By experiment, one obtains for K2La2Ti3O10 (Ruddlesden-Popper, undoped) a band gap of 3.6 eV. Measurements on InAs (F-43m, zincblende, direct, 300 K) yield a band gap of 0.36 eV. Measurements on InP (p-type layer) yield a band gap of 1.35 eV. Measurements on HgI2 (Cmc21, β) yield a band gap of 2.39 eV. Measurements on Bi2Te2Se yield a band gap of 0.3 eV. Measurements on SiC (P63mc, 6H, indirect, 0 K) yield a band gap of 3.02 eV. By experiment, one obtains for YbB12 (charge gap of Kondo insulator, low temperature) a band gap of 0.01 eV. By experiment, one obtains for K2PbClGa7S12 (orthorhombic) a band gap of 2.54 eV. By experiment, one obtains for Rb0.69Pb3.68Bi11.31Se21 (monoclinic) a band gap of 0.62 eV. Measurements on SiO2 (amorphous) yield a band gap of 8.4 eV. By experiment, one obtains for Zn0.67Mg0.33O (film, at onset of MgO phase segregation) a band gap of 4.0 eV. By experiment, one obtains for GaP (indirect, approximate value) a band gap of 2.3 eV.